Experiments find that CdS (film, grown in 0.077 T field, 65 °C bath, possibly sulfur deficient) has an optical gap of 2.45 eV. Experiment gives CdS (absorption edge, optical absorption) an optical gap of 2.49 eV. Experiments find that AgInSe2 (300 K) has an optical gap of 1.24 eV. Experiments find that TiO2 (P42/mnm, film, rutile, PLD film on α-Al2O3 (0001)) has an optical gap of 3.03 eV. Experiment gives Ga2O3 (film, rf magnetron sputtered on Si (001)) an optical gap of 4.74 eV. Experiments find that ZnO (P63mc, film, wurtzite, direct allowed, RF sputtered, annealed at 400 C, Tauc plot) has an optical gap of 3.23 eV. Experiment gives TiO2 (film, ion beam-sputtered film) an optical gap of 3.26 eV. Experiment gives MgO (absorption edge, vacuum UV spectroscopy) an optical gap of 7.5 eV. Experiments find that ZnGeN2 (film, direct, approximate, from excitonic PLE peak, photoluminescence excitation, 298 K) has an optical gap of 3.4 eV. Experiments find that BiTeI (indirect edge, includes energy of participating phonon, absorption edge, 295 K) has an optical gap of 0.45 eV. Experiment gives CdS (film, as-deposited by chemical bath, mixed cubic and hexagonal phases, UV-vis absorption) an optical gap of 2.38 eV. Experiment gives Cs2CuSbCl6 (film, double perovskite, direct, UV-Vis Tauc plot, 298 K) an optical gap of 1.5 eV.